Q: What effective paramagnetic moment has been measured for Mn0.3NbS2 (fit above 100 K, for Mn)?
A: 5 μB.

Task: give the experimental result for ReCl5 (for Re).
Answer: effective paramagnetic moment 2.3 μB

Task: give the experimental result for KCr(SO4)2(H2O)12 (for Cr, 80 K).
Answer: effective paramagnetic moment 3.8 μB

Task: give the experimental result for FeTe (tetragonal, between PbO (B10) and Cu2Sb (C38) types, nominal formula, actual composition near FeTe0.9, for Fe).
Answer: effective paramagnetic moment 2.4 μB

Task: give the experimental result for Ni (for Ni, 1198 to 1473 K).
Answer: effective paramagnetic moment 1.8 μB

Task: give the experimental result for Co6Mo6C (η-carbide type, for Co).
Answer: effective paramagnetic moment 0.99 μB

Q: What effective paramagnetic moment has been measured for GdCo2Si2 (for Gd)?
A: 8.3 μB.

Q: What effective paramagnetic moment has been measured for ErAl2 (for Er)?
A: 9.6 μB.

Task: give the experimental result for CrBr3 (for Cr).
Answer: effective paramagnetic moment 3.8 μB

Task: give the experimental result for UCu2Ge2 (I4/mmm, ThCr2Si2 type, for U).
Answer: effective paramagnetic moment 3 μB

Task: give the experimental result for TlCrTe2 (powder, for Cr).
Answer: effective paramagnetic moment 4.5 μB

Task: give the experimental result for MnSe2 (for Mn).
Answer: effective paramagnetic moment 5.9 μB